compound	resistivity (measured) [μΩ cm]
Fe (conductivity, ingot iron, commercial purity, 298 K)	9.7
Cu0.7Zn0.3 (70 Cu-30 Zn brass, 298 K)	6.2
Ag (300 K)	1.6
Er (ideal, residual resistivity subtracted, 250 K)	73
Cu (conductivity, electrolytic, drawn and annealed in hydrogen, 273 K)	1.6
Cu0.581Ni0.419 (thermocouple alloy, 60% Cu 40% Ni by weight, 293 K)	49
Pt (pure, annealed, 293 K)	11
W (along [111], 273.15 K)	4.9
La1.8Sr0.2CuO4 (film, ab-plane, normal state, in the basal plane, 100 K)	160
Gd (P63/mmc, hcp, 293 K)	126
Yb (Fm-3m, fcc, 273 K)	30
YBa2Cu3O7 (film, approximate, lowest reported, epitaxial on SrTiO3, in the basal plane, 300 K)	300
Mg (P63/mmc, hcp, 293 K)	4.3
Ni (polycrystal, 99.9% Ni, annealed)	6.1
Pd0.55Pt0.45 (about 40 wt% Pd, solid solution, 293 K)	28
TaSi2 (293 K)	46
Sn (373 K)	15
La (273 K)	55
Ag (bulk)	1.6
Na (291 K)	4.8
NpRh3 (Pm-3m, polycrystal, AuCu3 type, residual resistivity subtracted, 300 K)	56
Li (300 K)	9.6
NbC (cubic)	51
Sc (average over directions, 298 K)	52